Values from experiment

compound, source, superconducting temperature [K]
HoNi2B2C, measured, 9
"Cr3Ru (Pm-3n, A15)", measured, 3.42
"Bi2Sr2Ca2Cu3O10 (Bi-2223, highest reported, nominal oxygen content)", measured, 110
Nb0.9617O0.0383 (oxygen dissolved in Nb wire), measured, 5.84
"HgBa2CuO4 (Hg-1201, maximum, optimal doping)", measured, 98
"Bi2.11Sr1.89CuO6 (Bi-2201, oxygen excess of unstated delta)", measured, 8.5
"NbN0.54C0.39 (Fm-3m, B1 (NaCl), onset; analysed composition, O:Nb 0.0002)", measured, 17.9
"K3C60 (powder, fcc, onset, nominal composition, C60 grown from toluene)", measured, 19